Values from experiment

composition, source, unit cell
Be12Fe (tI26), experimental, a = 7.25 Å
CuNi0.5Mn1.5O4 (spinel), experimental, a = 8.31 Å